KB5O6(OH)4(H2O)2 (Aea2, santite, measured specific gravity) by measurement -> density 1.74 g/cm³
Sr2RhH5 (Fm-3m, fluorite-type metal lattice) by measurement -> density 4.2 g/cm³
NaCa2B9O14(OH)4(H2O)2 (P21/c, studenitsite) by measurement -> density 2.29 g/cm³
Th2S3 (orthorhombic, theoretical density) by measurement -> density 7.88 g/cm³